Measured properties

GdNi5 (hexagonal) by measurement -> unit cell a = 4.9 Å, c = 3.97 Å
LiNbO3 (R3c, hexagonal axes) by measurement -> unit cell a = 5.147 Å, c = 13.856 Å
Pb3Sb2S6 (orthorhombic) by measurement -> unit cell c = 4.1 Å
Na15Sn4 (I-43d, D8_6) by measurement -> unit cell a = 13.14 Å
NiO (Li2O-doped NiO context) by measurement -> unit cell a = 4.176 Å
AuCd (Pm-3m, CsCl type) by measurement -> unit cell a = 3.34 Å
PaCl4 (I41/amd, ThCl4 type, body-centred tetragonal) by measurement -> unit cell a = 8.377 Å, c = 7.482 Å
Cr by measurement -> unit cell a = 2.88 Å
Pb2As2S5 (dufrénoysite) by measurement -> unit cell b = 25.74 Å
Cu0.5Fe1.1Rh1.4S4 (spinel) by measurement -> unit cell a = 9.81 Å
YVO3 (orthorhombic perovskite, Pbnm setting) by measurement -> unit cell a = 5.282 Å, b = 5.589 Å, c = 7.55 Å
ZnAl2O4 (Fd-3m, spinel) by measurement -> unit cell a = 8.086 Å
MgTe (P63mc, wurtzite) by measurement -> unit cell a = 4.53 Å, c = 7.34 Å
W6Co7 (R-3m, W6Fe7 type (D8_5), W-rich limit of homogeneity range) by measurement -> unit cell a = 4.761 Å, c = 25.72 Å
Zr (P63/mmc, alpha, close-packed hexagonal) by measurement -> unit cell a = 3.232 Å, c = 5.147 Å
CeFeSi (P4/nmm, PbFCl type) by measurement -> unit cell a = 4.062 Å, c = 6.752 Å
CaFe0.9Co0.1AsF (P4/nmm, ZrCuSiAs structure) by measurement -> unit cell a = 3.88 Å, c = 8.552 Å
BaTiO3 (P4mm, tetragonal perovskite) by measurement -> unit cell a = 3.991 Å, c = 4.028 Å
Ce4GaSbS9 (orthorhombic) by measurement -> unit cell a = 13.883 Å, b = 14.3 Å, c = 14.41 Å
Au3Zn (α'', L1c, phase below 260 °C) by measurement -> unit cell a = 3.948 Å, c = 8.306 Å
CsCoCrF6 (powder, cubic) by measurement -> unit cell a = 10.35 Å
PdCl2 (C50) by measurement -> unit cell a = 3.81 Å, b = 3.34 Å, c = 11 Å
NbF5 (monoclinic) by measurement -> unit cell a = 9.63 Å, b = 14.43 Å, c = 5.12 Å
NaI by measurement -> unit cell a = 6.47 Å